{"formula": "PbTe (low temperature, transverse)", "source": "experimental", "electron mass [m_e]": 0.028}
{"formula": "Ga0.47In0.53As (extrapolated to 0 K, 0 K)", "source": "experimental", "electron mass [m_e]": 0.041}
{"formula": "GaSb (density-of-states, degenerate surface electron layer, p-type electrode)", "source": "experimental", "electron mass [m_e]": 0.06}
{"formula": "ZnS (cubic)", "source": "experimental", "electron mass [m_e]": 0.34}
{"formula": "CdS (P63mc, wurtzite, transverse)", "source": "experimental", "electron mass [m_e]": 0.23}
{"formula": "PbSe (from low-temperature measurements, longitudinal)", "source": "experimental", "electron mass [m_e]": 0.07}
{"formula": "PbSe (300 K)", "source": "experimental", "electron mass [m_e]": 0.07}
{"formula": "GaSb (zone-centre conduction band minimum)", "source": "experimental", "electron mass [m_e]": 0.041}
{"formula": "GaAs (F-43m, zincblende, 300 K)", "source": "experimental", "electron mass [m_e]": 0.066}
{"formula": "In2Te3 (F-43m, α, cubic)", "source": "experimental", "electron mass [m_e]": 0.7}
{"formula": "Ga2O3 (β, low and moderate electron concentration)", "source": "experimental", "electron mass [m_e]": 0.28}
{"formula": "Si (density-of-states, 300 K)", "source": "experimental", "electron mass [m_e]": 1.1}
{"formula": "SiC (β (cubic, 3C), transverse)", "source": "experimental", "electron mass [m_e]": 0.25}
{"formula": "PbS (conductivity (electric-susceptibility) mass, doped samples, 300 K)", "source": "experimental", "electron mass [m_e]": 0.15}
{"formula": "KI (Fm-3m, NaCl structure, band mass, not polaron mass)", "source": "experimental", "electron mass [m_e]": 0.4}
{"formula": "Si (Fd-3m, diamond, longitudinal, 300 K)", "source": "experimental", "electron mass [m_e]": 0.91}
{"formula": "InSb (at zone centre, band edge)", "source": "experimental", "electron mass [m_e]": 0.015}
{"formula": "ZnO (298 K)", "source": "experimental", "electron mass [m_e]": 0.24}
{"formula": "AlAs (F-43m, zincblende, 300 K)", "source": "experimental", "electron mass [m_e]": 0.35}
{"formula": "InP (central valley)", "source": "experimental", "electron mass [m_e]": 0.078}
{"formula": "Sn (Fd-3m, α)", "source": "experimental", "electron mass [m_e]": 0.023}
{"formula": "GaAs (conduction band electrons, n-type)", "source": "experimental", "electron mass [m_e]": 0.067}
{"formula": "AlSb (cubic (Td), transverse)", "source": "experimental", "electron mass [m_e]": 0.26}
{"formula": "CuI (weighted average over directions)", "source": "experimental", "electron mass [m_e]": 0.33}
{"formula": "Si (Fd-3m, diamond cubic, density-of-states, 300 K)", "source": "experimental", "electron mass [m_e]": 0.33}
{"formula": "HgTe0.5Se0.5 (F-43m, polycrystal, 1.1e+18 carriers per cm³, zincblende, 373 K)", "source": "experimental", "electron mass [m_e]": 0.032}
{"formula": "GaAs (smallest effective mass)", "source": "experimental", "electron mass [m_e]": 0.066}
{"formula": "GaP (F-43m, zincblende, 300 K)", "source": "experimental", "electron mass [m_e]": 0.5}
{"formula": "Nb2O5 (density-of-states)", "source": "experimental", "electron mass [m_e]": 3}
{"formula": "Mg2Sn (Fm-3m, longitudinal)", "source": "experimental", "electron mass [m_e]": 0.8}
{"formula": "Ga0.95In0.05N0.021As0.979 (film, 1.7e+19 carriers per cm³, n-type, at Fermi level, 298 K)", "source": "experimental", "electron mass [m_e]": 0.17}
{"formula": "AlAs (X-point minimum, approximate, longitudinal)", "source": "experimental", "electron mass [m_e]": 1.1}